In the laboratory, Ni0.776Cr0.224 (20.4 wt% Cr, 293 to 373 K) shows a linear thermal expansion coefficient of 13 10⁻⁶/K.

According to lab measurements, BaCO3 (hexagonal, along c, 1093 to 1233 K) has a linear thermal expansion coefficient of 297 10⁻⁶/K.

According to lab measurements, NaBr (100 to 600 K) has a linear thermal expansion coefficient of 42.7 10⁻⁶/K.

In the laboratory, Mn (complex cubic, 293 to 373 K) shows a linear thermal expansion coefficient of 22.8 10⁻⁶/K.

According to lab measurements, Ta has a linear thermal expansion coefficient of 6.3 10⁻⁶/K.

In the laboratory, SiO2 (tridymite, strongly stacking-disordered tridymite M, untreated, mean over axes, 773 to 873 K) shows a linear thermal expansion coefficient of -35 10⁻⁶/K.

According to lab measurements, Mg (P63/mmc, hcp, along a, 288 to 623 K) has a linear thermal expansion coefficient of 27.1 10⁻⁶/K.

In the laboratory, CaWO4 (along c, 300 K) shows a linear thermal expansion coefficient of 18.7 10⁻⁶/K.

According to lab measurements, ThO2 (273 to 773 K) has a linear thermal expansion coefficient of 8.5 10⁻⁶/K.

According to lab measurements, Gd3Ga5O12 (Ia-3d, garnet, undoped, approximate) has a linear thermal expansion coefficient of 7 10⁻⁶/K.

According to lab measurements, Cu (annealed) has a linear thermal expansion coefficient of 17 10⁻⁶/K.

According to lab measurements, Ti (1600 K) has a linear thermal expansion coefficient of 13.5 10⁻⁶/K.

In the laboratory, Ca5(CrO4)3Cl (β, apatite, along a, 973 to 1073 K) shows a linear thermal expansion coefficient of -4.7 10⁻⁶/K.

According to lab measurements, ZnS (multispectral grade) has a linear thermal expansion coefficient of 7.9 10⁻⁶/K.

In the laboratory, NiSeO4 (from polynomial fit up to 500 C, along b, 273 K) shows a linear thermal expansion coefficient of 5.27 10⁻⁶/K.

According to lab measurements, Zn (hexagonal, along c, 293 to 373 K) has a linear thermal expansion coefficient of 63.9 10⁻⁶/K.